[lab-measured] FeO(OH) (goethite, approximate, natural mineral): density = 4.3 g/cm³
[lab-measured] Al2SiO5 (kyanite, mineral specific gravity): density = 3.6 g/cm³
[lab-measured] FeSiO3 (ferrosilite, at STP): density = 4 g/cm³
[lab-measured] Dy3Al5O12 (Ia-3d, garnet): density = 6.2 g/cm³